compound, source, linear thermal expansion coefficient [10⁻⁶/K]
SiC (hexagonal), experimental, 4.6
Ir (approximate design value), experimental, 6.8
"BeO (axis average (2a+c)/3, 301 to 1145 K)", experimental, 8.9
"LiSrAlF6 (Cr-doped laser crystal, along c)", experimental, -10
SiB6, experimental, 6.3
Pb (273 to 373 K), experimental, 28
"Ni (nominal value, 300 K)", experimental, 13
"NaAl11O17 (polycrystal, β-alumina, nominal formula, 75 K)", experimental, 1.2
"MgO (ceramic, periclase, mean up to 500 C)", experimental, 13
Pt (283 K), experimental, 8.9
"Al2TiO5 (orthorhombic, along a, 298 to 1273 K)", experimental, -2.4
"InP (zincblende, 298 K)", experimental, 4.5
Y, experimental, 11
NaI (283 K), experimental, 45
"MgF2 (polycrystal, hot-pressed)", experimental, 11
"Mn (gamma, 273 to 373 K)", experimental, 14